ThNi5 is a metal (Eg = 0 eV).

SeTh is metallic, so its bandgap is 0 eV.